Experimental results

Task: give the experimental result for Ni0.82Fe0.18 (film).
Answer: electron mean free path 30 nm

Task: give the experimental result for CoSi2 (film, low temperature, epitaxial film on Si).
Answer: electron mean free path 97 nm

Task: give the experimental result for Fe (spin-down electrons).
Answer: electron mean free path 2.1 nm

Q: What electron mean free path has been measured for Au (film, polycrystalline film, 293 K)?
A: 36 nm.